Measured properties

Measurements on LiAlSi4O10 (at 589 nm, petalite, least principal value, 298 K) yield a refractive index of 1.5.

By experiment, one obtains for NaHSO3 (at 589 nm, middle principal value, 298 K) a refractive index of 1.5.

Measurements on FeSO4(OH)(H2O)2 (Pnma, at 589 nm, parabutlerite, greatest principal value) yield a refractive index of 1.7.

Measurements on NH4H2PO4 (at 690.7 nm, along c, 298 K) yield a refractive index of 1.5.

By experiment, one obtains for NaBePO4 (at 535 nm, beryllonite, greatest principal value) a refractive index of 1.6.

Measurements on AlPO4 (at 589 nm, berlinite) yield a refractive index of 1.5.

Measurements on MgCl2 (at 589 nm, middle principal value) yield a refractive index of 1.7.

By experiment, one obtains for Al(OH)3 (at 589 nm, middle principal value) a refractive index of 1.6.

Measurements on CaHPO4 (at 610 nm, monetite, triclinic, greatest principal value, 298 K) yield a refractive index of 1.6.

By experiment, one obtains for BaTiO3 (tetragonal perovskite, along c) a refractive index of 2.3.

Measurements on Tl2Cd2(SO4)3 (at 589 nm, langbeinite) yield a refractive index of 1.7.

By experiment, one obtains for LiNa5Mo9O30 (at 636.5 nm, least principal value) a refractive index of 1.8.

Measurements on CuInTe2 (film, at 2480 nm, polycrystalline film, 300 K) yield a refractive index of 2.7.

Measurements on Na (film, at 404.7 nm, vacuum deposited) yield a refractive index of 0.048.

By experiment, one obtains for PbS2O6(H2O)4 (at 589 nm, trigonal, in the basal plane) a refractive index of 1.6.

By experiment, one obtains for Si3N4 (amorphous, at 193 nm, 298 K) a refractive index of 2.6.

By experiment, one obtains for Cr2O3 a refractive index of 2.4.

Measurements on KAlSi3O8 (at 589 nm, orthoclase, average index) yield a refractive index of 1.5.

Measurements on KBr (long-wavelength limit, n infinity) yield a refractive index of 1.5.

Measurements on BeAl2O4 (at 750 nm, chrysoberyl, Cr-doped (alexandrite), along b) yield a refractive index of 1.7.

Measurements on SiO2 (amorphous, film, e-beam evaporated, no ion beam) yield a refractive index of 1.5.

Measurements on Al2O3 (R-3c, at 200 nm, sapphire, in the basal plane, 298 K) yield a refractive index of 1.9.

Measurements on HgBr2 (at 589 nm, greatest principal value) yield a refractive index of 2.1.

Measurements on CuAl6(PO4)4(OH)8(H2O)4 (at 589 nm, turquoise, single listed value) yield a refractive index of 1.6.

Measurements on K2Zn(CN)4 (red light) yield a refractive index of 1.4.

Measurements on CaB2O4(H2O)6 (at 589 nm, greatest principal value) yield a refractive index of 1.5.

By experiment, one obtains for SrB6O10(H2O)4 (at 589 nm, tunellite, middle principal value) a refractive index of 1.5.

Measurements on MgO (at 1030 nm) yield a refractive index of 1.7.

Measurements on CaF2 (at microwave frequency, not optical) yield a refractive index of 2.6.

Measurements on PbF2 (film, visible) yield a refractive index of 1.7.

By experiment, one obtains for Se (amorphous, at 822 nm, glassy) a refractive index of 2.6.

Measurements on YbSiO3 (at 589 nm, greatest principal value) yield a refractive index of 1.8.